Reported measurements

## SiO2 (amorphous, at 0.1 GHz)
Lab-measured results
static permittivity: 3.9